formula	unit cell (lab-measured)
SrBi4Ti4O15	c = 41 Å
KB(CN)4 (tetragonal)	a = 6.976 Å, c = 14.21 Å
ThCdO3 (distorted perovskite, pseudocubic cell)	a = 8.74 Å
IrSn (NiAs type)	a = 3.988 Å, c = 5.567 Å
ErVO4 (I41/a, scheelite, high-pressure form)	a = 5.003 Å, c = 11.143 Å
YBa2Cu4O8 (polycrystal)	a = 3.843 Å, b = 3.873 Å, c = 27.254 Å
NH4NO3 (tetragonal, stable 84 to 125 C)	a = 5.74 Å
Hf (P63/mmc, alpha, hcp)	a = 3.187 Å